- Al (interdiffusion, 0.5 at.% Ag, for Ag, 773 to 868 K): diffusion prefactor D0 (measured) 0.21 cm²/s
- Ca0.93Na0.07Al1.93Si2.07O8 (plagioclase, in air, for Nd, along perpendicular to [010]): diffusion prefactor D0 (measured) 0.059 cm²/s